composition	Curie temperature (experimental) [K]
La0.67Ca0.33MnO3 (approximate value, x about 1/3)	280
La0.7Ca0.165Sr0.135MnO3 (orthorhombic, orthorhombic and rhombohedral phases coexist in sample)	309
Pr0.67Sr0.33Mn0.9Fe0.1O3 (Pnma, ceramic, orthorhombic perovskite, in 500 Oe field)	136
(Fe0.30Ni0.70)75P16B6Al3 (amorphous)	255
Sm3Co11B4 (P6/mmm)	446
Mn0.25Mg0.75Fe2O4 (polycrystal)	643
RhMnSb	320
Fe3Pd97 (disordered alloy, composition approximate)	90
Pm (dhcp, 147Pm with about 2% Sm impurity; no magnetic order seen in diffraction)	98
SmRh2 (Fd-3m, cubic Laves, approximate)	22
(Pd0.995Ag0.005)0.99Fe0.01 (polycrystal)	36
Mn2.94Ni0.06B4	146
K2CuF4	6
LaFe11.2Co0.7Si1.1	274
SrFe7.2Al4.8O19	523
Fe3Si (Fm-3m, Cu2MnAl type)	808